Measured properties

As measured, BaCe(CO3)2F (huanghoite) is found to have a density of 4.6 g/cm³.
As measured, Rb2PbO3 (Pnma, directly measured, not X-ray density) is found to have a density of 5.69 g/cm³.
As measured, Cu2(OH)3Cl (atacamite, specific gravity of mineral) is found to have a density of 3.8 g/cm³.
Be3Al2Si6O18 (P6/mcc, beryl, average specific gravity) was studied experimentally, and its density equals 2.7 g/cm³.
As measured, K2Cd(CN)4 (cubic) is found to have a density of 1.846 g/cm³.
As measured, BaCl2(H2O)2 (specific gravity) is found to have a density of 3.05 g/cm³.
As measured, Ag2HgI4 (β, cubic) is found to have a density of 5.9 g/cm³.
As measured, Ta2O5 (film, anodic film, 298 K) is found to have a density of 8 g/cm³.
Na2B4O7(H2O)10 (monoclinic) was studied experimentally, and its density equals 1.715 g/cm³.
Sr2Y2.67Sn3S12 (hexagonal, calculated from X-ray cell) was studied experimentally, and its density equals 4.163 g/cm³.
CrBr2 was studied experimentally, and its density equals 4.37 g/cm³.
Zr (Im-3m, β, bcc, high-temperature phase) was studied experimentally, and its density equals 6.44 g/cm³.